Reported measurements

- CdCu2 (incongruent): melting point (experimental) 549 °C
- FeS: melting point (experimental) 1191 °C
- BaI2(H2O)6: melting point (experimental) 25.7 °C
- UB4: melting point (experimental) 2495 °C
- Al6Si2O13 (congruent): melting point (experimental) 1850 °C
- PdSb2 (incongruent): melting point (experimental) 677 °C
- BaGe2 (incongruent): melting point (experimental) 1050 °C
- SiO2 (β cristobalite): melting point (experimental) 1713 °C
- Ca2PO4Cl (chlorspodiosite, incongruent): melting point (experimental) 1040 °C
- Sb2Se3: melting point (experimental) 611 °C
- NH4I(NH3)3 (congruent, ammoniate in salt-ammonia system): melting point (experimental) -8 °C
- NaSn2F5: melting point (experimental) 299 °C
- CaWO4: melting point (experimental) 1545 °C
- NbGe2 (congruent): melting point (experimental) 1670 °C
- Bi2Te3 (R-3m, rhombohedral): melting point (experimental) 580 °C
- Ta: melting point (experimental) 3010 °C
- GdF3: melting point (experimental) 1232 °C
- PSI3: melting point (experimental) 46 °C
- S (S8 molecular solid): melting point (experimental) 113 °C
- Rb: melting point (experimental) 38.7 °C
- FeTe: melting point (experimental) 914 °C
- Sb (on freezing, in graphite crucible): melting point (experimental) 630.7 °C
- FeSiBe3 (Φ, congruent; phase has wide composition range): melting point (experimental) 1260 °C
- MoF6 (cubic): melting point (experimental) 17.4 °C
- Ho: melting point (experimental) 1470 °C
- NbCl3O: melting point (experimental) 429 °C
- Fe2Zr (Fd-3m, MgCu2 type): melting point (experimental) 1650 °C
- CaAl2Si2O8 (anorthite, congruent): melting point (experimental) 1550 °C
- Mg2P2O7 (monoclinic): melting point (experimental) 1395 °C
- Th2N3 (La2O3 type): melting point (experimental) 1750 °C
- V3S (incongruent (peritectic)): melting point (experimental) 1400 °C
- HoBr3: melting point (experimental) 919 °C